AgBr (Fm-3m, NaCl type) by measurement -> zone-centre TO phonon 79 cm⁻¹
InN (P63mc, film, wurtzite, A1, strain-free, 298 K) by measurement -> zone-centre TO phonon 449 cm⁻¹
ZnO (P63mc, wurtzite, A1 (E parallel to c)) by measurement -> zone-centre TO phonon 380 cm⁻¹
GaN (P63mc, wurtzite, A1) by measurement -> zone-centre TO phonon 529.3 cm⁻¹
RbI (Fm-3m, NaCl type) by measurement -> zone-centre TO phonon 75 cm⁻¹
InSb by measurement -> zone-centre TO phonon 186 cm⁻¹
SrF2 by measurement -> zone-centre TO phonon 218 cm⁻¹
ZnTe (F-43m, zinc-blende, 80 K) by measurement -> zone-centre TO phonon 181 cm⁻¹
AlN (P63mc, E1, 77 K) by measurement -> zone-centre TO phonon 672.4 cm⁻¹
EuS (Fm-3m, cubic) by measurement -> zone-centre TO phonon 178.4 cm⁻¹
CdTe (F-43m, zincblende) by measurement -> zone-centre TO phonon 144 cm⁻¹
KCl (Fm-3m, NaCl structure, 298 K) by measurement -> zone-centre TO phonon 143 cm⁻¹
GaAs by measurement -> zone-centre TO phonon 269.2 cm⁻¹
RbCl (Fm-3m, film, NaCl structure, 298 K) by measurement -> zone-centre TO phonon 116.5 cm⁻¹
SiC (cubic) by measurement -> zone-centre TO phonon 796 cm⁻¹
CdTe (F-43m, zincblende, 300 K) by measurement -> zone-centre TO phonon 140 cm⁻¹